As measured, PbZn0.25Mn0.25Nb0.5O3 (ceramic, cubic perovskite, 293 K) is found to have a static permittivity of 260.

As measured, SiO2 (amorphous, 300 K) is found to have a static permittivity of 3.8.

Ca(Li0.333Nb0.667)0.8Sn0.2O3 (ceramic, orthorhombic perovskite, CaTiO3 type, at 11-13 GHz, oxygen-deficient O3-δ, sintered 1150 °C for 5 h, not corrected for porosity) was studied experimentally, and its static permittivity equals 24.

As measured, Zr0.8Ti1.0Sn0.2O4 (ceramic, at 1 GHz, microstructure not optimised) is found to have a static permittivity of 42.

As measured, KCN (P213, cubic, at 2 MHz) is found to have a static permittivity of 6.2.

P (α-white, 293 K) was studied experimentally, and its static permittivity equals 4.1.

BaNd0.8Sm1.2Ti5O14 (ceramic, at microwave frequency, sintered at 1300 C) was studied experimentally, and its static permittivity equals 69.

As measured, SiO2 (amorphous, quartz glass) is found to have a static permittivity of 3.8.

Pb0.8Sr0.2Zr0.53Ti0.47O3 (ceramic, poled ceramic, along poling axis, constant stress, 298 K) was studied experimentally, and its static permittivity equals 1260.

Ni(NH4)2(SO4)2(H2O)6 (along b) was studied experimentally, and its static permittivity equals 5.4.

SrTiO3 (perovskite, 4 K) was studied experimentally, and its static permittivity equals 22500.

As measured, La14Mg6Ti9O45 (ceramic, at 7.9 GHz) is found to have a static permittivity of 28.

As measured, CaF2 (audio frequency) is found to have a static permittivity of 6.8.

As measured, RbHSO4 (tensor component 11, at 100 kHz, along a, 298 K) is found to have a static permittivity of 7.

As measured, Ba0.94Bi0.0402Mg0.0198Nb0.0402Ti0.94O3 (ceramic) is found to have a static permittivity of 1750.

Al2O3 (R-3c, ceramic, corundum, at 10 GHz, 99.9% pure, 1-6 um grains, 298 K) was studied experimentally, and its static permittivity equals 9.8.

SiO2 (quartz, at 50 Hz to 5 MHz, in the basal plane) was studied experimentally, and its static permittivity equals 4.5.

As measured, SiO2 (hexagonal, at 1 MHz) is found to have a static permittivity of 4.5.

Pr2O3 (film, grown by ALD) was studied experimentally, and its static permittivity equals 10.

K0.5Na0.5NbO3 (ceramic, spark plasma sintered, submicron grains, approximate) was studied experimentally, and its static permittivity equals 700.

As measured, Ca0.4Li0.3Nd0.3TiO3 (ceramic, microwave frequency) is found to have a static permittivity of 126.

Nd0.42Ca0.58Zn0.144Mg0.016Ti0.74Al0.1O3 (ceramic, perovskite, microwave frequency) was studied experimentally, and its static permittivity equals 44.

La0.967Mg0.45Ti0.55O3 (ceramic, at microwave frequency) was studied experimentally, and its static permittivity equals 28.

As measured, InAs (298 K) is found to have a static permittivity of 15.